Experiment gives Mo2B (I4/mcm, CuAl2 type, X-ray density) a density of 9.3 g/cm³.
Experiments find that KMg3(AlSi3O10)(OH)2 (phlogopite, natural mineral sample) has a density of 2.8 g/cm³.
Experiments find that H2O (ice) has a density of 0.91 g/cm³.
Experiment gives Bi (R-3m, calculated from cell) a density of 9.8 g/cm³.
Experiment gives UO3 a density of 8.3 g/cm³.
Experiments find that CeB6 (cubic) has a density of 4.8 g/cm³.
Experiments find that Ca3(PO4)2 (R-3m, γ (tuite structure), synthetic, directly measured density) has a density of 3.5 g/cm³.
Experiments find that Ir3Si2 (hexagonal) has a density of 15 g/cm³.